SbNbO4 is a wide-gap material whose band gap is approximately 3.1 eV.

NaSbSe2 (E_g = 1.3 eV) is a semiconductor.